Pb2P2S6 (monoclinic, alternative cell setting, a and c interchanged) by measurement -> monoclinic angle β 92 °